Measured properties

By experiment, one obtains for BaSO4 (listed as extraordinary, greatest principal value) a refractive index of 1.647.
By experiment, one obtains for Ge (at 336467 nm, at 891 GHz) a refractive index of 3.9904.